Measured properties

Task: give the experimental result for Si (double acceptor, -/2- transition, Si site, for Zn).
Answer: defect level above the valence band 0.58 eV

Q: What defect level above the valence band has been measured for Si (donor, substitutional, average of measurements, for Pt)?
A: 0.32 eV.

Task: give the experimental result for InP (acceptor, neutral/Co2+, for Co).
Answer: defect level above the valence band 0.32 eV

Task: give the experimental result for Ge (second of two acceptor levels, for vacancy-phosphorus pair).
Answer: defect level above the valence band 0.41 eV

Task: give the experimental result for Si (donor, Au+/Au0, for Au).
Answer: defect level above the valence band 0.35 eV

Q: What defect level above the valence band has been measured for Si (for Sm)?
A: 0.04 eV.

Q: What defect level above the valence band has been measured for SiC (acceptor, optical ionization energy, first of three centers, for Al)?
A: 0.28 eV.

Task: give the experimental result for GaAs (second acceptor, substitutional, for Ni, 202 K).
Answer: defect level above the valence band 1 eV

Q: What defect level above the valence band has been measured for GaAs (acceptor, assignment disputed, for As vacancy)?
A: 0.12 eV.

Task: give the experimental result for GaAs (acceptor, for Cu).
Answer: defect level above the valence band 0.15 eV

Task: give the experimental result for GaAs (F-43m, zincblende, acceptor, Ga site, for Zn).
Answer: defect level above the valence band 0.031 eV

Task: give the experimental result for SiC (P63mc, film, 4H, acceptor; alternative model for temperature dependence of capture cross section, for Al).
Answer: defect level above the valence band 0.22 eV

Q: What defect level above the valence band has been measured for Ge (ionization energy, for Zn)?
A: 0.03 eV.

Task: give the experimental result for GaP (acceptor, for Co, 150 to 400 K).
Answer: defect level above the valence band 0.41 eV

Q: What defect level above the valence band has been measured for Si (charge state +, for C interstitial)?
A: 0.3 eV.

Task: give the experimental result for Ge (acceptor, substitutional, dilute limit, for In).
Answer: defect level above the valence band 0.011 eV

Q: What defect level above the valence band has been measured for CdTe (deep hole trap P1 specific to P doping, not the shallow acceptor; emission activation energy, p-type, for P)?
A: 0.32 eV.

Task: give the experimental result for SiC (P63mc, 6H, acceptor, deep Be centres, Be on Si site with adjacent C vacancy, for Be).
Answer: defect level above the valence band 0.6 eV

Q: What defect level above the valence band has been measured for CdS (acceptor, for Cu)?
A: 1 eV.

Q: What defect level above the valence band has been measured for CdS (shallow acceptor, within electron-irradiation-induced triple centre, identification argued from model, for S interstitial, 77 K)?
A: 0.14 eV.

Task: give the experimental result for SiC (P63mc, 6H, acceptor, first level, thermal ionisation, for Be).
Answer: defect level above the valence band 0.4 eV

Task: give the experimental result for InP (acceptor, most probable value, for Fe).
Answer: defect level above the valence band 0.73 eV

Q: What defect level above the valence band has been measured for Ge (shallow acceptor, for B)?
A: 0.011 eV.

Task: give the experimental result for GaAs (film, acceptor, epitaxial, for Ni).
Answer: defect level above the valence band 0.21 eV